Measured properties

According to lab measurements, Ag0.9979Pb0.0021 (polycrystal, for Ag, 973 to 1073 K) has an activation energy of diffusion of 177.9 kJ/mol.
In the laboratory, Sn (for Hg, along [001], 448 to 505 K) shows an activation energy of diffusion of 105.9 kJ/mol.